Laboratory data

formula & method & melting point [K] \\
\hline
MgSO4(H2O)7 & experiment & 316 \\
URe2 (P63/mmc, C14 Laves) & experiment & 2473 \\
Th(ClO4)4(H2O)4 (orthorhombic) & experiment & 475 \\
NH3BH3 & experiment & 377 \\